Measured properties

Fe (α, paramagnetic, for Ni, 1083 to 1173 K) by measurement -> diffusion prefactor D0 1.3 cm²/s
Mg (for Sb, in the basal plane, 781 to 896 K) by measurement -> diffusion prefactor D0 3.27 cm²/s
Co0.89Ni0.11 (for Ni, 1514 to 1683 K) by measurement -> diffusion prefactor D0 6.42 cm²/s
Mo0.24U0.76 (γ, chemical interdiffusion, for Mo) by measurement -> diffusion prefactor D0 0.00045 cm²/s
Zr (β, for Fe, 1172 to 1886 K) by measurement -> diffusion prefactor D0 0.0053 cm²/s
Cu (self-diffusion, for Cu) by measurement -> diffusion prefactor D0 0.62 cm²/s
Ag (for Ag) by measurement -> diffusion prefactor D0 1.06 cm²/s
Si (substitutional Au, vacancy mechanism, for Au) by measurement -> diffusion prefactor D0 0.00275 cm²/s
CdTe (second mechanism, independent of Cd pressure, for Ga) by measurement -> diffusion prefactor D0 0.059 cm²/s
Cu (substitutional impurity, for Zn) by measurement -> diffusion prefactor D0 0.34 cm²/s
U (P42/mnm, polycrystal, β, for U, 963 to 1023 K) by measurement -> diffusion prefactor D0 0.0028 cm²/s
Fe (α, for N) by measurement -> diffusion prefactor D0 0.008 cm²/s
Fe (with 0.001% Sn, for Fe, 1323 to 1623 K) by measurement -> diffusion prefactor D0 1.742 cm²/s
Tl (α, for Tl, along c, 408 to 503 K) by measurement -> diffusion prefactor D0 0.4 cm²/s
Al0.10Fe0.90 (polycrystal, α, ferromagnetic state, for Fe, 765 to 941 K) by measurement -> diffusion prefactor D0 0.06 cm²/s
Ag0.987Pb0.013 (for Ag, 923 to 1123 K) by measurement -> diffusion prefactor D0 0.7 cm²/s
CdTe (Te saturated, for Cd, 913 to 1123 K) by measurement -> diffusion prefactor D0 16 cm²/s
Ta (for O, 312 to 425 K) by measurement -> diffusion prefactor D0 0.0044 cm²/s
Zn (dilute, for Cd, along c, 497 to 689 K) by measurement -> diffusion prefactor D0 0.11 cm²/s
SiO2 (amorphous, for OH) by measurement -> diffusion prefactor D0 0.00095 cm²/s
Au0.525Cd0.475 (198Au tracer, for Au, 627 to 873 K) by measurement -> diffusion prefactor D0 0.23 cm²/s
Ni (for Cu) by measurement -> diffusion prefactor D0 0.27 cm²/s
CuAl2 (film, θ, from interdiffusion in Cu-Al thin-film double layers, for Cu, 433 to 523 K) by measurement -> diffusion prefactor D0 9.5 cm²/s
Pb (Fm-3m, fcc, lattice self-diffusion, for Pb) by measurement -> diffusion prefactor D0 1.37 cm²/s
Au0.717Cu0.283 (interdiffusion, for Cu, 659 to 827 K) by measurement -> diffusion prefactor D0 0.0891 cm²/s
Ag (for Au, 923 to 1233 K) by measurement -> diffusion prefactor D0 0.32 cm²/s
Fe0.75Ni0.25 (polycrystal, for Fe) by measurement -> diffusion prefactor D0 71 cm²/s
Al0.812Zn0.188 (polycrystal, for Al, 613 to 733 K) by measurement -> diffusion prefactor D0 0.025 cm²/s
Si (polycrystal, substitutional dopant, for In) by measurement -> diffusion prefactor D0 15.7 cm²/s
Nb0.32Zr0.68 (polycrystal, for Co, 1125 to 1645 K) by measurement -> diffusion prefactor D0 0.087 cm²/s
Ni (first term of two-exponential fit, for Ni, 815 to 1670 K) by measurement -> diffusion prefactor D0 0.92 cm²/s
Zr0.9834Nb0.0131Ta0.0035 (for Zr, 1173 to 1473 K) by measurement -> diffusion prefactor D0 0.0003 cm²/s